composition & method & linear thermal expansion coefficient [10⁻⁶/K] \\
\hline
NbC (cubic, 300 to 700 K) & experiment & 7.7 \\
C (Fd-3m, polycrystal, diamond, CVD diamond, approximate) & experiment & 1.5 \\
Fe (austenite, 1273 K) & experiment & 22 \\
GaN (P63mc, wurtzite, along a, 290 to 750 K) & experiment & 4.3 \\
Cu (473 K) & experiment & 17 \\
Al2TiO5 (polycrystal, 293 K) & experiment & 8.1 \\
Se (P3121, grey, hexagonal, in the basal plane, 233 to 288 K) & experiment & 74 \\
Si (573 K) & experiment & 3.6 \\